Values from experiment

By experiment, one obtains for GdNi3 a Curie-Weiss temperature of 115 K.
Measurements on FeI2 (P-3m1, CdI2 type, in the basal plane) yield a Curie-Weiss temperature of -24 K.
Measurements on ErB66 yield a Curie-Weiss temperature of -5 K.
Measurements on MnO (rhombohedral) yield a Curie-Weiss temperature of -610 K.
Measurements on EuB6 yield a Curie-Weiss temperature of 15 K.
Measurements on PrP (Fm-3m, NaCl type) yield a Curie-Weiss temperature of -4 K.
By experiment, one obtains for Li0.11Mn0.89Se (from data above room temperature) a Curie-Weiss temperature of 50 K.
By experiment, one obtains for Nd2(SO4)3 (fit at 293-673 K with temperature-independent term) a Curie-Weiss temperature of -18.3 K.
By experiment, one obtains for Co2PO4F (Curie-Weiss fit above about 100 K) a Curie-Weiss temperature of -53 K.
By experiment, one obtains for GdCrO3 (Pnma) a Curie-Weiss temperature of -20 K.
By experiment, one obtains for Co0.1Zn0.9Al2O4 (Fd-3m, spinel) a Curie-Weiss temperature of 15 K.
By experiment, one obtains for DyCo2Si2 a Curie-Weiss temperature of -27 K.
By experiment, one obtains for HoAl2 (Fd-3m, C15) a Curie-Weiss temperature of 30 K.
Measurements on Pd0.99Gd0.01 yield a Curie-Weiss temperature of 0.8 K.
Measurements on Mn0.54Rh0.46 yield a Curie-Weiss temperature of 150 K.
Measurements on Fe (paramagnetic Curie temperature, extrapolated from above Tc) yield a Curie-Weiss temperature of 1093 K.
By experiment, one obtains for Tm (hcp) a Curie-Weiss temperature of 20 K.
By experiment, one obtains for GdRu4P12 (Im-3, filled skutterudite) a Curie-Weiss temperature of 23 K.
Measurements on Yb2Ti2O7 yield a Curie-Weiss temperature of 0.75 K.
Measurements on U5Ge3 (P63/mcm, Mn5Si3 type, approximate) yield a Curie-Weiss temperature of -520 K.
By experiment, one obtains for Er2Fe3Si5 (P4/mnc, Sc2Fe3Si5 type) a Curie-Weiss temperature of -8 K.
By experiment, one obtains for NdRhSn (Fe2P type) a Curie-Weiss temperature of 12 K.
Measurements on TbCd (Pm-3m, CsCl type, sample with excess rare earth) yield a Curie-Weiss temperature of 177 K.
By experiment, one obtains for PbMn0.3Nb0.3Ti0.4O3 (ceramic, tetragonal perovskite, approximate, from susceptibility at 300-800 K) a Curie-Weiss temperature of 24 K.